Laboratory data

Measurements on TmFeO3 (real part, at submillimetre wavelengths (100-1000 GHz), near F-mode AFMR, along c, 300 K) yield a static permittivity of 27.8.
Measurements on SiC (P63mc, 4H) yield a static permittivity of 10.3.